## Cd (at 0 or 20 C, along c)
Measured results
thermal conductivity: 84 W/(m K)

## SiO2 (amorphous, 470 K)
Measured results
thermal conductivity: 1.8 W/(m K)

## Ta
Measured results
thermal conductivity: 56 W/(m K)

## Ni (film, electroplated)
Measured results
thermal conductivity: 84 W/(m K)